Sr4NaLiNb10O30 (at 633 nm, orthorhombic, greatest principal value, 298 K) was studied experimentally, and its refractive index equals 2.31. BeSeO4(H2O)4 (at 589 nm, least principal value) was studied experimentally, and its refractive index equals 1.4664. KYb(WO4)2 (C2/c, at 633 nm, monoclinic, middle principal value) was studied experimentally, and its refractive index equals 2.065. As measured, Os (at 8265 nm) is found to have a refractive index of 2.9. LiAlSi2O6 (at 589 nm, spodumene, pale purple gem) was studied experimentally, and its refractive index equals 1.665. SrSO4 (at 589 nm, celestine, least principal value, 293 K) was studied experimentally, and its refractive index equals 1.622. ZnSeO4(H2O)6 (at 589 nm, middle principal value) was studied experimentally, and its refractive index equals 1.5291. As measured, SiO2 (at 2053.1 nm, α-quartz, along c, 298 K) is found to have a refractive index of 1.5282. NH4HSO4 (at 589 nm, orthorhombic, least principal value) was studied experimentally, and its refractive index equals 1.463. Na7(PO4)2F(H2O)19 (at 671 nm) was studied experimentally, and its refractive index equals 1.4489. As measured, UO4(H2O)4 (at 589 nm, studtite, least principal value) is found to have a refractive index of 1.545. ZrSiO4 (amorphous, at 589 nm, metamict zircon, metamict, radiation-damaged natural mineral) was studied experimentally, and its refractive index equals 1.78. Si3N4 (amorphous, film, at 550 nm, reactive sputtered or ion-assisted evaporated) was studied experimentally, and its refractive index equals 2. Mg2B2O5 (at 589 nm, suanite, middle principal value) was studied experimentally, and its refractive index equals 1.639. As measured, NH4IO3 (III, orthorhombic, along c, 298 K) is found to have a refractive index of 1.826. As measured, CaFeSiO4 (Pnma, at 589 nm, kirschsteinite, greatest principal value) is found to have a refractive index of 1.735.